In the laboratory, HgGa2Se4 (tetragonal) shows a unit cell of a = 5.703 Å. According to lab measurements, W12O34 (powder, spark plasma sintered, from only 10 main reflections) has a unit cell of a = 17.229 Å, b = 3.782 Å, c = 19.496 Å. In the laboratory, Cu2GeTe3 (F-43m, disordered ZnS type) shows a unit cell of a = 5.95 Å. In the laboratory, Po (α (cubic)) shows a unit cell of a = 3.352 Å.